Q: What Young's modulus has been measured for Bi2Te3 (R-3m, film, rhombohedral, c-axis textured, deposited at 250 °C, 29 nm crystallites)?
A: 98.3 GPa.